Measured properties

According to lab measurements, CsBr (polycrystal, cubic, 293 K) has a Young's modulus of 23 GPa.
According to lab measurements, Y2O3 (ceramic, 298 K) has a Young's modulus of 180 GPa.
In the laboratory, Al (metal wire or fibre, along its axis) shows a Young's modulus of 70 GPa.
In the laboratory, BeO (ceramic) shows a Young's modulus of 330 GPa.
In the laboratory, SiO2 (quartz) shows a Young's modulus of 96.4 GPa.
In the laboratory, Al2O3 (sapphire) shows a Young's modulus of 403 GPa.
According to lab measurements, Pd (Fm-3m, fcc, 298 K) has a Young's modulus of 112 GPa.
According to lab measurements, SiC has a Young's modulus of 475 GPa.
In the laboratory, SiC (CVD, 1670 K) shows a Young's modulus of 270 GPa.
In the laboratory, W0.752Re0.248 (bcc, composition converted from weight percent) shows a Young's modulus of 431 GPa.
In the laboratory, Pt60Ni15P25 (amorphous, 298 K) shows a Young's modulus of 96.1 GPa.
According to lab measurements, MgAl2O4 (Fd-3m, ceramic, spinel, approximate, spark plasma sintered at 1350 °C, >99.9% dense) has a Young's modulus of 272 GPa.
In the laboratory, SiC (ceramic, beta, sintered with B and C, near full density) shows a Young's modulus of 410 GPa.
In the laboratory, Al (film, 100 nm thick, DC sputtered) shows a Young's modulus of 68 GPa.
According to lab measurements, Co (polycrystal, sintered, 99.9% Co, 294 K) has a Young's modulus of 210.84 GPa.
According to lab measurements, Be (polycrystal, warm rolled) has a Young's modulus of 303 GPa.